Experimental results

Experiment gives Na4P2O7 a melting point of 985 °C.
Experiment gives NaSn13Pb5BiTe20 (polycrystal, cubic) a melting point of 839 °C.
Experiments find that ThC2 (γ) has a melting point of 2655 °C.
Experiments find that Mn3O4 (β) has a melting point of 1560 °C.
Experiment gives Si4Cl10 a melting point of 93.6 °C.
Experiments find that CaHBr (P4/nmm, PbFCl type) has a melting point of 690 °C.
Experiments find that MoSi2 has a melting point of 2010 °C.
Experiments find that CsFeCl4 has a melting point of 382 °C.
Experiment gives K2BaCl4 a melting point of 658 °C.
Experiment gives BaHBr (P4/nmm, PbFCl type) a melting point of 860 °C.
Experiment gives VAl10 (incongruent) a melting point of 670 °C.
Experiment gives Re3Ta a melting point of 2700 °C.